Experiments find that Ge (diamond structure) has a unit cell of a = 5.66 Å.
Experiment gives Ca2SiO4 (β) a unit cell of a = 9.31 Å, b = 6.756 Å, c = 5.506 Å.
Experiments find that Cu2FeGeSe4 (tetragonal) has a unit cell of a = 5.59 Å.
Experiments find that Co23Hf6 (Fm-3m, Th6Mn23 type, 298 K) has a unit cell of a = 11.502 Å.
Experiments find that LaNiMg2 (MgCuAl2 type) has a unit cell of c = 8.354 Å.
Experiment gives Ni3S2 (R32, heazlewoodite) a unit cell of a = 5.741 Å, c = 7.139 Å.
Experiments find that GdAl3(BO3)4 (R32) has a unit cell of c = 7.257 Å.
Experiment gives (NH4)2MoO2Cl4 (Fm-3m, K2PtCl6 type) a unit cell of a = 9.76 Å.
Experiments find that NbC (ceramic, as sintered, with 0.26 wt% N) has a unit cell of a = 4.47 Å.
Experiments find that Re (293 K) has a unit cell of a = 2.761 Å, c = 4.457 Å.
Experiments find that TiS0.5Se1.5 has a unit cell of a = 3.494 Å, c = 5.944 Å.
Experiments find that NH4CdF3 (powder, orthorhombic perovskite) has a unit cell of a = 6.179 Å, b = 8.879 Å, c = 6.165 Å.
Experiments find that EuBa2Cu3O7.10 (orthorhombic, as prepared under 1 atm O2) has a unit cell of a = 3.845 Å, b = 3.901 Å, c = 11.704 Å.
Experiment gives Ca0.2Sr0.8AlSiN3 (orthorhombic) a unit cell of a = 9.815 Å.
Experiments find that Mn5Ge2 (hexagonal, B8_2 type, high-temperature phase, superstructure cell) has a unit cell of a = 7.191 Å, c = 39.19 Å.
Experiments find that Cu0.82Ge0.18 (P63/mmc, ξ, Mg type) has a unit cell of a = 2.614 Å, c = 4.23 Å.